## BaFe12O19 (hexaferrite, 4f2 site, relative to alpha-Fe, for Fe, 80 K)
Measured results
isomer shift: 0.37 mm/s

## OsF6 (189Os 69.6 keV transition, relative to 189Ir metal source, for Os)
Measured results
isomer shift: 0.054 mm/s

## ZrTe3O8 (against Cu(I) source at 80 K, for Te, 80 K)
Measured results
isomer shift: 0.68 mm/s

## HoIr2 (against V(Os) source, for Ir)
Measured results
isomer shift: 0.89 mm/s

## Fe0.9932Ti0.0068 (polycrystal, relative to alpha-Fe; satellite spectrum, Fe atoms with Ti near neighbours, for Fe)
Measured results
isomer shift: -0.03 mm/s

## N2H6FeF5 (powder, relative to metallic iron at 293 K, for Fe, 400 K)
Measured results
isomer shift: 0.459 mm/s

## Li5Sn2 (relative to BaSnO3, 6c site, for Sn, 298 K)
Measured results
isomer shift: 2.02 mm/s

## FeF2 (relative to iron foil, high-spin Fe(II), for Fe)
Measured results
isomer shift: 1.48 mm/s